- Al (200 K): thermal conductivity (experimental) 237 W/(m K)
- Al2O3 (R-3c, α, 773 K): thermal conductivity (experimental) 10 W/(m K)
- Ti3SiC2 (312 MAX phase, 1300 K): thermal conductivity (experimental) 33 W/(m K)
- LaAlO3 (ceramic, 673 K): thermal conductivity (experimental) 2.63 W/(m K)
- ZrO2 (ceramic, sintered, 0% porosity, 900 K): thermal conductivity (experimental) 1.8 W/(m K)
- SiC (ceramic, α, sintered): thermal conductivity (experimental) 125 W/(m K)
- Si (4e+14 carriers per cm³, P-doped, 273 K): thermal conductivity (experimental) 150 W/(m K)
- MoSi2 (tetragonal, 1673 K): thermal conductivity (experimental) 30 W/(m K)
- Sm2O3 (1273 K): thermal conductivity (experimental) 2.1 W/(m K)
- Ni (273 K): thermal conductivity (experimental) 87.2 W/(m K)
- PbSe (cubic, 500 K): thermal conductivity (experimental) 1 W/(m K)
- Al2O3 (R-3c, corundum, 300 K): thermal conductivity (experimental) 46 W/(m K)
- SiC (ceramic, 298 K): thermal conductivity (experimental) 62.8 W/(m K)
- Cu (natural crystal, strongly purity dependent, 20.6 K): thermal conductivity (experimental) 8540 W/(m K)
- (PbS)1.18(TiS2)2 (ceramic, misfit layer, lattice part, n-type, spark plasma sintered, 775 K): thermal conductivity (experimental) 1.1 W/(m K)
- Nb (polycrystal, 273.2 K): thermal conductivity (experimental) 53 W/(m K)
- SiC (298 K): thermal conductivity (experimental) 502 W/(m K)
- SiO2 (quartz, along c, 473 K): thermal conductivity (experimental) 6.88 W/(m K)
- Fe (673 K): thermal conductivity (experimental) 50.3 W/(m K)
- SiC (ceramic, pressureless sintered, 3.14 g/cm3): thermal conductivity (experimental) 50.24 W/(m K)
- ZnSb (150 K): thermal conductivity (experimental) 5.2 W/(m K)
- U0.80Pu0.20O2 (300 K): thermal conductivity (experimental) 9.25 W/(m K)
- Bi0.48Sb1.52Te2.91Se0.09 (polycrystal, p-type, Pb-doped, pressed powder, along pressing direction, 426 K): thermal conductivity (experimental) 1.66 W/(m K)
- UO2.02 (7.3% porosity, 1070 K): thermal conductivity (experimental) 2.91 W/(m K)